Researchers measured Hf (hexagonal) and found that its resistivity is 32.3 μΩ cm.